Measured properties

According to lab measurements, Bi (along a, 298 K) has a thermal conductivity of 9.3 W/(m K).
According to lab measurements, Zn (pure, redistilled, cast, 223 K) has a thermal conductivity of 113 W/(m K).
In the laboratory, Pt0.442Rh0.558 (800 K) shows a thermal conductivity of 64.9 W/(m K).
According to lab measurements, MnSi (298 K) has a thermal conductivity of 9.2 W/(m K).
According to lab measurements, GaAs has a thermal conductivity of 39 W/(m K).
In the laboratory, Al2O3 (ceramic, 99.8% alumina, sintered, not fully dense, 293 K) shows a thermal conductivity of 29.3 W/(m K).
According to lab measurements, BN (ceramic, hexagonal, hot-pressed, density 2.0 g/cm3) has a thermal conductivity of 25.1 W/(m K).
In the laboratory, InAs (F-43m, sphalerite, 300 K) shows a thermal conductivity of 29 W/(m K).
According to lab measurements, TiC (1073 K) has a thermal conductivity of 41.8 W/(m K).
According to lab measurements, B4C (rhombohedral, 1248 K) has a thermal conductivity of 16 W/(m K).
According to lab measurements, MoSi2 has a thermal conductivity of 58.9 W/(m K).
According to lab measurements, Al6Si2O13 (ceramic, mullite, sintered, 3-10% porosity, 373 K) has a thermal conductivity of 5.44 W/(m K).
According to lab measurements, UO2 (ceramic, 0% porosity, 673 K) has a thermal conductivity of 6.28 W/(m K).
In the laboratory, SiC (ceramic, commercial dense grade, nil apparent porosity, 673 K) shows a thermal conductivity of 77 W/(m K).
In the laboratory, Na0.46Ca0.54Al1.54Si2.46O8 (polycrystal, plagioclase, 298 K) shows a thermal conductivity of 1.53 W/(m K).
According to lab measurements, TiC (Fm-3m, NaCl type) has a thermal conductivity of 29 W/(m K).
In the laboratory, Pd (973 K) shows a thermal conductivity of 93 W/(m K).
According to lab measurements, Mo (293 K) has a thermal conductivity of 144.9 W/(m K).
In the laboratory, Cu0.58Ni0.42 (293 K) shows a thermal conductivity of 22.7 W/(m K).
In the laboratory, PbSe (Fm-3m, rock salt, 298 K) shows a thermal conductivity of 1.8 W/(m K).
According to lab measurements, Ge (Fd-3m, diamond, 300 K) has a thermal conductivity of 60.2 W/(m K).
According to lab measurements, Al2O3 (ceramic, 99.5 wt% commercial sintered alumina, specific density 3.89, 373 K) has a thermal conductivity of 25.9 W/(m K).
According to lab measurements, CuCr2Se4 (Fd-3m, polycrystal, spinel, hot-pressed, >90% dense, 298 K) has a thermal conductivity of 3.7 W/(m K).
In the laboratory, Al68.5Pd22.9Re8.6 (icosahedral quasicrystal, 298 K) shows a thermal conductivity of 1.16 W/(m K).
In the laboratory, TiC (Fm-3m, ceramic, NaCl type, 293 K) shows a thermal conductivity of 24.28 W/(m K).
According to lab measurements, Ge42Se58 (amorphous, 298 K) has a thermal conductivity of 0.373 W/(m K).
According to lab measurements, CoSb3 (Im-3, skutterudite, 298 K) has a thermal conductivity of 8.7 W/(m K).
In the laboratory, W shows a thermal conductivity of 174.3 W/(m K).
According to lab measurements, Mg2SiO4 (ceramic, forsterite, 298 K) has a thermal conductivity of 3 W/(m K).
According to lab measurements, Zr2Al3C4 (ceramic) has a thermal conductivity of 15.5 W/(m K).
According to lab measurements, SnS (Pnma, lattice part, Li-doped p-type, along c, 298 K) has a thermal conductivity of 2 W/(m K).
According to lab measurements, Ti2S3 has a thermal conductivity of 1.76 W/(m K).